{"formula": "NaPb18BiTe20 (cubic)", "source": "experimental", "band gap [eV]": 0.2}
{"formula": "ZnS (P63mc, wurtzite, direct, 300 K)", "source": "experimental", "band gap [eV]": 3.8}
{"formula": "AgGaSe2 (I-42d, chalcopyrite, direct, A transition, wavelength-modulated reflectance, 300 K)", "source": "experimental", "band gap [eV]": 1.8}
{"formula": "Si (low temperature, approximate)", "source": "experimental", "band gap [eV]": 1.2}
{"formula": "Cu2ZnSiSe4 (Pmn21, wurtz-stannite, indirect, E parallel to c, extrapolated to 0 K, 0 K)", "source": "experimental", "band gap [eV]": 2.2}
{"formula": "TiO2 (Pbca, brookite, approximate value)", "source": "experimental", "band gap [eV]": 3.3}
{"formula": "GaAs", "source": "experimental", "band gap [eV]": 1.3}
{"formula": "GaSb (F-43m, sphalerite, conduction minimum at Gamma)", "source": "experimental", "band gap [eV]": 0.7}
{"formula": "Sm4GaSbS9 (orthorhombic)", "source": "experimental", "band gap [eV]": 2.2}
{"formula": "Mg0.22Zn0.78O (P63mc, film, wurtzite, approximate value)", "source": "experimental", "band gap [eV]": 3.7}
{"formula": "AgAlSe2 (chalcopyrite)", "source": "experimental", "band gap [eV]": 2.5}
{"formula": "CsInSnS4 (α, orthorhombic)", "source": "experimental", "band gap [eV]": 2.9}